Laboratory data

- Gd2Ti2O7 (pyrochlore, donor, Mn on Ti site, Mo co-doped, taken as twice the conductivity activation energy, for Mn): defect level below the conduction band (experimental) 1.1 eV
- GaP (isoelectronic electron trap, for Mg-O pair): defect level below the conduction band (experimental) 0.15 eV
- ZnO (donor, interstitial, for H): defect level below the conduction band (experimental) 0.05 eV
- Si (donor, approximate value, for P): defect level below the conduction band (experimental) 0.04 eV
- GaP (isoelectronic electron trap, neighbouring Ga and P sites, for Zn-O complex): defect level below the conduction band (experimental) 0.3 eV
- FeSi2 (Cmce, film, β, acceptor, epitaxial on Si(111), reactive deposition epitaxy, for Si vacancy, 77 K): defect level below the conduction band (experimental) 0.896 eV
- Ge (electron trap, donor assignment questioned, for Pt): defect level below the conduction band (experimental) 0.17 eV
- GaAs (donor, for Sn): defect level below the conduction band (experimental) 0.00582 eV